Experimental results

[experimental] CdTe (V-doped): static permittivity = 9.4
[experimental] Al2O3 (sapphire, at 8.5 GHz, along c, 873 K): static permittivity = 12.8
[experimental] NaNO2 (clamped, at 3.3 GHz, along a): static permittivity = 8
[experimental] NaCl (at 1 kHz, 293 to 298 K): static permittivity = 6.1
[experimental] SiO2 (film, thermally grown film): static permittivity = 4
[experimental] Na0.875Li0.125NbO3 (ceramic, poled ceramic, free (constant stress), 33 component along poling axis): static permittivity = 107
[experimental] Pb(Zr0.52Ti0.48)O3 (ceramic, poled, along poling axis, constant stress, along c): static permittivity = 1200
[experimental] InP (300 K): static permittivity = 12.4
[experimental] Ca0.67La0.165Nd0.165Ti0.67Ga0.33O3 (ceramic, at 8 GHz): static permittivity = 44.7
[experimental] AlP (F-43m, zincblende): static permittivity = 9.9
[experimental] CaSO4 (anhydrite, along c): static permittivity = 6.35
[experimental] BaTiO3 (ceramic, pure, approximate, 298 K): static permittivity = 1400
[experimental] CaTiO3 (perovskite, 298 K): static permittivity = 165
[experimental] Al2O3 (ceramic, 99.5% alumina, at MHz frequency): static permittivity = 9.5
[experimental] KH2PO4 (clamped and unclamped, along c): static permittivity = 21
[experimental] MnWO4 (tensor component eps11, 5 to 500 kHz, along a, 298 K): static permittivity = 19.3
[experimental] ((K0.5Na0.5)(Nb0.935Sb0.065)O3)0.96(SrZrO3)0.04 (ceramic, 001-textured, F001 97%, approximate): static permittivity = 2700
[experimental] Cu2O: static permittivity = 7.2
[experimental] S (along b): static permittivity = 3.9
[experimental] KNbO3 (orthorhombic, eps11, clamped, along a, 298 K): static permittivity = 37
[experimental] LiNbO3 (unclamped, congruent, 2.5 mol% ZrO2, along a, 298 K): static permittivity = 80
[experimental] ZnO (film, at 1 kHz, c-axis-oriented dc-sputtered film, along c): static permittivity = 11
[experimental] LiTaO3 (low frequency, along c): static permittivity = 45
[experimental] Al2O3 (ceramic, resonator antenna material, microwave): static permittivity = 9.8
[experimental] Ba0.5Sr0.5TiO3 (film, 100 nm thick film, Pt electrodes): static permittivity = 725
[experimental] MgTiO3 (ceramic, at microwave frequency, slow cooled): static permittivity = 16.5
[experimental] KH2PO4 (unclamped, along c, 298 K): static permittivity = 20
[experimental] LuNbO4 (ceramic, microwave frequency (GHz)): static permittivity = 17.4
[experimental] ZnO (along c): static permittivity = 8.84
[experimental] SrLi0.308Nb0.461W0.231O3 (ceramic, at microwave frequency): static permittivity = 30
[experimental] Al2O3 (ceramic, 99.5% Al2O3, dense, at 8500 MHz, 298 K): static permittivity = 9.37
[experimental] BaTiO3 (tetragonal, single-domain, constant stress (free), along a, 298 K): static permittivity = 4100